Experimental results

[lab-measured] Nb3.2Ge0.8 (Pm-3n, A15, Nb-rich, off-stoichiometric): superconducting temperature = 17 K
[lab-measured] Nd1.85Ce0.15CuO4 (film, completion of transition, (001) film on SrTiO3, optimally annealed): superconducting temperature = 22 K
[lab-measured] Lu3Ru4Ge13 (cP40): superconducting temperature = 2.3 K
[lab-measured] YBa2Cu2.98Ni0.02O6.95 (ceramic, as-synthesized, slow cooled in O2): superconducting temperature = 87.5 K
[lab-measured] (Y0.7Th0.3)2C3.1 (I-43d, Pu2C3 type): superconducting temperature = 17 K
[lab-measured] InSb (white tin type, metastable metallic form, retained from high pressure): superconducting temperature = 2.1 K
[lab-measured] YBa2Cu3O7: superconducting temperature = 91.2 K
[lab-measured] BaPb0.75Bi0.25O3 (x about 0.25): superconducting temperature = 12 K
[lab-measured] Nb0.65Ti0.15Zr0.20: superconducting temperature = 9.8 K
[lab-measured] Mo3(Se0.7Te0.3)4 (Mo3Se4 type, upper end of transition width, zero pressure): superconducting temperature = 5.49 K
[lab-measured] Nb0.32Re0.68 (I-43m, α-Mn type (χ phase)): superconducting temperature = 4.5 K
[lab-measured] Tl2Ba2CuO6 (Tl-2201, approximate value, oxygen content z = 6.00): superconducting temperature = 85 K
[lab-measured] Re3B (Re3B type): superconducting temperature = 4.7 K
[lab-measured] NbC0.845 (Fm-3m, B1, disordered): superconducting temperature = 2.4 K
[lab-measured] GaSr2Ca3Cu4O11 (Ga-1234, high-pressure synthesis, oxygen content nominal): superconducting temperature = 107 K
[lab-measured] HgBa2Ca2Cu3O8 (approximate): superconducting temperature = 133 K
[lab-measured] TlBa2CaCu2O7 (P4/mmm): superconducting temperature = 91 K
[lab-measured] Pd7P3 (β, rhombohedral): superconducting temperature = 1 K
[lab-measured] YBa2Cu3O7 (film, zero resistance, 1 um film on LaAlO3 (100), annealed at 900 C): superconducting temperature = 90 K
[lab-measured] Bi3Ca: superconducting temperature = 2 K
[lab-measured] Cr0.01V0.99 (Im-3m, A2, solid solution): superconducting temperature = 4.8 K
[lab-measured] PdSb (P63/mmc, B8_1): superconducting temperature = 1.5 K
[lab-measured] Nb58Rh26Ni16 (amorphous): superconducting temperature = 3.4 K
[lab-measured] Ta0.98Fe0.02S2 (1T, onset, nominal composition): superconducting temperature = 4 K